Reported measurements

| composition | unit cell, lab-measured |
|---|---|
| Tl2AgBi(NO2)6 (J2_1 or related cubic structure) | a = 11.08 Å |
| Sn (α) | a = 6.49 Å |